Measured properties

Researchers measured Be2C (cubic) and found that its unit cell is a = 4.34 Å.
When CrN (fcc) is measured, the unit cell is a = 4.15 Å.
Researchers measured Sm4CrSi3NO12 (P63, apatite-like) and found that its unit cell is a = 9.469 Å, c = 6.89 Å.
Researchers measured Rb2NaPdF6 (I4/mmm, tetragonal distorted elpasolite) and found that its unit cell is a = 5.99 Å, c = 8.76 Å.
When TiAl (P4/mmm, L1_0) is measured, the unit cell is a = 3.98 Å, c = 4.05 Å.
When (Gd0.6667Ce0.3333)4(La0.3333Ba0.6667)4Cu6O17.5 (tetragonal, minor BaCeO3 impurity) is measured, the unit cell is c = 28.52 Å.
Researchers measured Ti32Mn50V14Zr4 (P63/mmc, C14 Laves) and found that its unit cell is a = 4.888 Å, c = 7.99 Å.
Researchers measured Ti2Co (cubic) and found that its unit cell is a = 11.286 Å.
Researchers measured Yb2Fe17 and found that its unit cell is a = 8.41 Å, c = 8.25 Å.
Researchers measured NaAlSiO4 (high carnegieite, cubic) and found that its unit cell is a = 7.32 Å.
When InN (film, epitaxial layer) is measured, the unit cell is a = 3.545 Å, c = 5.703 Å.
When Ag2Te (cubic, form II, 523 K) is measured, the unit cell is a = 6.585 Å.
Researchers measured Pb9Sb22S42 (zinkenite, hexagonal) and found that its unit cell is a = 44.11 Å.
When SmFeO3 (distorted perovskite) is measured, the unit cell is a = 5.394 Å, b = 5.592 Å, c = 7.711 Å.
When ZrIn (Fm-3m, A1) is measured, the unit cell is a = 4.418 Å.
When Ho (P63/mmc, α, hcp) is measured, the unit cell is a = 3.577 Å, c = 5.616 Å.
When LiEuS2 (Fm-3m, NaCl type, cations statistically distributed) is measured, the unit cell is a = 5.606 Å.
When Li (Im-3m, bcc, isotope Li-6, 293 K) is measured, the unit cell is a = 3.511 Å.
When La3InS6 (La3InS6 type) is measured, the unit cell is b = 13.946 Å.
Researchers measured Cs2IrF6 (powder, hexagonal) and found that its unit cell is a = 6.24 Å, c = 5 Å.
When Gd2O3 (Ia-3, bixbyite) is measured, the unit cell is a = 10.813 Å.
When NaCaNi2F7 (Fd-3m, pyrochlore) is measured, the unit cell is a = 10.29 Å.
When CaTiO3 (perovskite, orthorhombic, synthetic) is measured, the unit cell is a = 5.37 Å, b = 7.64 Å, c = 5.44 Å.
When Mn8O10Cl3 (cubic, approximate, 763 K) is measured, the unit cell is a = 13.21 Å.
When In2Se3 (α, hexagonal) is measured, the unit cell is c = 19.24 Å.
Researchers measured Yb4Sn2S9 (orthorhombic) and found that its unit cell is a = 4.04 Å, b = 15.6 Å, c = 11.47 Å.
When Al13Co4 (orthorhombic tau^2-Al13Co4 (I)) is measured, the unit cell is a = 38 Å, b = 8.1 Å, c = 32 Å.
Researchers measured Nb0.754Al0.246 (Pm-3n, powder, A15, before thermal cycling) and found that its unit cell is a = 5.182 Å.
When Ni2B (tetragonal) is measured, the unit cell is a = 4.991 Å, c = 4.247 Å.
Researchers measured TlReO4 (I41/a, β, scheelite type, form stable above 123 C) and found that its unit cell is a = 5.76 Å, c = 13.33 Å.
Researchers measured Cs2VF6 (Fm-3m, K2PtCl6 type) and found that its unit cell is a = 9.03 Å.
Researchers measured CuCl2(H2O)2 and found that its unit cell is a = 8.05 Å, b = 3.72 Å, c = 7.43 Å.